Values from experiment

- PI3 (78 to 194 K): volume thermal expansion coefficient (experimental) 160 10⁻⁶/K
- NaCl (450 K): volume thermal expansion coefficient (experimental) 132 10⁻⁶/K
- Cu (300 K): volume thermal expansion coefficient (experimental) 48 10⁻⁶/K
- Sn (Fd-3m, α (grey, diamond), 143 to 283 K): volume thermal expansion coefficient (experimental) 14.1 10⁻⁶/K
- MgAl2O4 (Fd-3m, spinel, natural spinel, 488 K): volume thermal expansion coefficient (experimental) 23.69 10⁻⁶/K
- SrZrO3 (perovskite, 973 to 1123 K): volume thermal expansion coefficient (experimental) 32.4 10⁻⁶/K
- Sb (solid at melting point): volume thermal expansion coefficient (experimental) 33 10⁻⁶/K
- Fe2O3 (R-3c, hematite, 1400 K): volume thermal expansion coefficient (experimental) 47.91 10⁻⁶/K